Values from experiment

Experiment gives Na (mean over 0-100 C, 273 to 373 K) a heat capacity of 30 J/(mol K).
Experiment gives Y2.7Yb0.3Al5O12 (Ia-3d, garnet, 10 at% Yb, approximate) a heat capacity of 390 J/(mol K).
Experiment gives GeSe2 (298.15 K) a heat capacity of 71 J/(mol K).
Experiments find that FeAl2O4 (298 K) has a heat capacity of 123 J/(mol K).
Experiments find that CsBO2 (298.15 K) has a heat capacity of 69 J/(mol K).
Experiment gives Se (γ, hexagonal, 298 K) a heat capacity of 25 J/(mol K).
Experiment gives SiO2 (amorphous, fused silica, 298 K) a heat capacity of 42 J/(mol K).
Experiment gives Fe3C (298 K) a heat capacity of 106 J/(mol K).
Experiments find that Sb2O4 (298 K) has a heat capacity of 115 J/(mol K).
Experiments find that MnS2 (hauerite, 298 K) has a heat capacity of 70 J/(mol K).
Experiments find that Sn (298 K) has a heat capacity of 25 J/(mol K).
Experiment gives Rb a heat capacity of 30 J/(mol K).
Experiment gives Ho (hexagonal close-packed, 273 K) a heat capacity of 27 J/(mol K).
Experiments find that MgO (fused, 99.9% MgO, 298 K) has a heat capacity of 37 J/(mol K).
Experiment gives Li (293 K) a heat capacity of 24 J/(mol K).
Experiments find that SrHfO3 (300 K) has a heat capacity of 104 J/(mol K).
Experiments find that S (rhombic) has a heat capacity of 24 J/(mol K).
Experiment gives Sn (mean over 0-100 C, 273 to 373 K) a heat capacity of 27 J/(mol K).
Experiment gives I2 (298.15 K) a heat capacity of 55 J/(mol K).
Experiments find that BiNb5O14 (298.15 K) has a heat capacity of 387 J/(mol K).
Experiments find that FeO (298.15 K) has a heat capacity of 52 J/(mol K).
Experiments find that Tb (hexagonal, 298 K) has a heat capacity of 29 J/(mol K).
Experiment gives W (291 K) a heat capacity of 26 J/(mol K).
Experiments find that Zr (mean over range, 273 to 373 K) has a heat capacity of 26 J/(mol K).
Experiments find that Tl (298 K) has a heat capacity of 26 J/(mol K).
Experiment gives Pd a heat capacity of 26 J/(mol K).
Experiments find that SiO2 (low cristobalite, 298.15 K) has a heat capacity of 45 J/(mol K).
Experiment gives Os (mean over the temperature range, 292 to 371 K) a heat capacity of 25 J/(mol K).
Experiments find that GaBr3 (298.15 K) has a heat capacity of 102 J/(mol K).
Experiments find that Ge (diamond cubic, 293 K) has a heat capacity of 22 J/(mol K).
Experiment gives Sn (293 K) a heat capacity of 27 J/(mol K).
Experiment gives Pt (273 to 283 K) a heat capacity of 25 J/(mol K).